Values from experiment

According to lab measurements, Cu (polycrystal, coarse-grained, fully dense) has a Young's modulus of 128 GPa.
In the laboratory, ZnO (film, sputtered on Al/SiO2/Si) shows a Young's modulus of 121.8 GPa.
In the laboratory, Cu (static (isothermal), 288 K) shows a Young's modulus of 122.1 GPa.
In the laboratory, Y3Al5O12 (Nd-doped laser crystal) shows a Young's modulus of 317 GPa.
According to lab measurements, Nb4AlC3 (413 MAX phase) has a Young's modulus of 306 GPa.
In the laboratory, Cu (polycrystal, hard-drawn) shows a Young's modulus of 122.09 GPa.
According to lab measurements, C (amorphous, amorphous carbon) has a Young's modulus of 21.4 GPa.
In the laboratory, Ru shows a Young's modulus of 414 GPa.